Laboratory data

Mg0.33Fe0.67F2 (P42/mnm, rutile) | lab-measured | unit cell a = 4.69 Å
PrPO4 (monoclinic) | lab-measured | unit cell a = 6.74 Å, b = 6.96 Å, c = 6.42 Å